Reported measurements

Experiments find that TaC has a Young's modulus of 540 GPa.
Experiment gives CaCO3 (R-3c, calcite, along a) a Young's modulus of 87.8 GPa.